Experiments find that Rh (polycrystal) has a work function of 4.8 eV.
Experiments find that PrB6 ((100) face, effective work function, zero-field, activated at 1923 K, 1873 K) has a work function of 3.16 eV.
Experiment gives Nb (Richardson constant, A0 = 57 A/cm2K2) a work function of 3.96 eV.
Experiments find that Cu (polycrystal, fcc) has a work function of 4.55 eV.
Experiment gives Al (film, film on glass) a work function of 4.19 eV.
Experiment gives BeO (effective work function at T, 1400 K) a work function of 3.8 eV.
Experiment gives Al (Fm-3m, fcc) a work function of 4.08 eV.
Experiments find that K has a work function of 2.1 eV.
Experiment gives Al (average value) a work function of 4.2 eV.
Experiments find that W (Im-3m, (310) face, bcc) has a work function of 4.34 eV.
Experiments find that Cr ((100) face) has a work function of 4.46 eV.
Experiment gives Ni (polycrystal, fcc, mean of 7 values) a work function of 5.06 eV.
Experiment gives Cu (film, after sintering at 200 C) a work function of 4.67 eV.
Experiments find that Nb ((100) face) has a work function of 4.02 eV.
Experiments find that SnO2 (film, F-doped, degenerate n-type) has a work function of 4.8 eV.
Experiments find that Cd (P63/mmc, hcp (A3)) has a work function of 4.04 eV.
Experiments find that Au (polycrystal or average over low-index faces) has a work function of 5.38 eV.
Experiments find that U has a work function of 3.72 eV.
Experiments find that Ir ((100) face, (1x1) surface structure) has a work function of 6.15 eV.
Experiments find that Rh (effective work function) has a work function of 4.58 eV.
Experiment gives Ge (W0 in W = W0 + alpha T, extrapolated to 0 K) a work function of 4.8 eV.
Experiments find that Pt has a work function of 5.7 eV.
Experiment gives La2O3 (effective Richardson value) a work function of 2.5 eV.
Experiment gives SnO2 (film, polycrystalline) a work function of 4.75 eV.